- H2O (ice I): melting point (measured) 0 °C